Laboratory data

formula, source, Curie-Weiss temperature [K]
CoCr0.25Ga0.75 (quenched), measured, 295
Cs2NaTmCl6 (fit 42-65 K), measured, -16.2